Values from experiment

## SmFeAsO0.85 (1111-type)
Measured results
superconducting temperature: 55 K

## MgCNi3 (cubic antiperovskite)
Measured results
superconducting temperature: 8 K

## Re2Zr
Measured results
superconducting temperature: 6 K

## B4HoRh4 (oC108 (B4LuRh4 type))
Measured results
superconducting temperature: 1.4 K

## Sn (isotopically enriched, mean atomic mass 113.58)
Measured results
superconducting temperature: 3.8082 K

## Pd0.05Ru0.05Zr0.9 (approximate value)
Measured results
superconducting temperature: 9 K

## Tc
Measured results
superconducting temperature: 8.2 K

## PrFeAsO0.85 (P4/nmm, polycrystal, nominal oxygen content, actual deficiency likely smaller)
Measured results
superconducting temperature: 3 K

## YBa2Cu3O7 (film, zero resistance, 1.5 um melt-textured film on (100) YSZ, contains 2:1:1 phase)
Measured results
superconducting temperature: 87.6 K

## Mo80P10B10 (amorphous, liquid-quenched metallic glass)
Measured results
superconducting temperature: 9 K

## YBa2Cu2.95Sn0.05O7
Measured results
superconducting temperature: 90 K

## YBa2Cu3O7 (film, zero-resistance temperature; oxygen content 7-x not specified; laser-ablated on MgO at 200 mTorr oxygen)
Measured results
superconducting temperature: 88 K